Laboratory data

Zn (from data between half the Debye temperature and the Debye temperature, calorimetric) | measured | Debye temperature 245 K
Ag (Debye fit where heat capacity is half the Dulong-Petit value, calorimetric) | measured | Debye temperature 215 K
K (from specific heat at T near half the Debye temperature, calorimetric) | measured | Debye temperature 100 K
Cs | measured | Debye temperature 40 K
Mn (from specific heat at T near half the Debye temperature, calorimetric) | measured | Debye temperature 420 K
SiC (alpha, 300 K) | measured | Debye temperature 1200 K
Mg (calorimetric) | measured | Debye temperature 405 K
Cr (average over temperature range, calorimetric) | measured | Debye temperature 405 K
Ta (fitted where Cv is about half the Dulong-Petit value, calorimetric) | measured | Debye temperature 225 K
KCl0.832Br0.168 (Fm-3m, rock salt, Hill average from single-crystal constants, elastic, 298 K) | measured | Debye temperature 216 K
Si (from elastic constants, T to 0 K, elastic) | measured | Debye temperature 649 K
Cu (from measurements near half the Debye temperature) | measured | Debye temperature 310 K
Pb0.884Cd0.116Te (overall, from mean square displacements, diffraction) | measured | Debye temperature 130 K
Cu (fcc, from low-temperature heat capacity, calorimetric) | measured | Debye temperature 342 K
Fe (Im-3m, bcc, calorimetric, 0 K) | measured | Debye temperature 457 K
Sn (tetragonal, from specific heat at T near half the Debye temperature, calorimetric) | measured | Debye temperature 140 K
Ti2AlN (211 MAX phase, elastic) | measured | Debye temperature 740 K
Bi (chosen to fit specific heat at 100-300 K, calorimetric, 100 to 300 K) | measured | Debye temperature 110 K
PbS (elastic, 300 K) | measured | Debye temperature 213 K
GaSe (P63/mmc, hexagonal, 0 K) | measured | Debye temperature 190 K
Nd (measured at about half the Debye temperature) | measured | Debye temperature 150 K
CuI (γ, cubic) | measured | Debye temperature 165 K
Cd (from room-temperature elastic constants, elastic, 298 K) | measured | Debye temperature 189 K
Ba (Im-3m, bcc) | measured | Debye temperature 95 K